Reported measurements

- MgAl2O4 (ceramic, spinel): Vickers hardness (experimental) 16 GPa